calcium oxide (CaO)
Band gap: 7.0 eV

Y2GdSbO7
Band gap: 2.44 eV

lithia (Li2O)
Band gap: 8.0 eV

lead(II) selenite
Band gap: 3.17 eV

vanadium(IV) oxide
Band gap: 0.65 eV

lithium bismuthate
Band gap: 1.63 eV